| composition | unit cell, lab-measured |
|---|---|
| MnS (P63mc, wurtzite, 298 K) | a = 3.99 Å, c = 6.47 Å |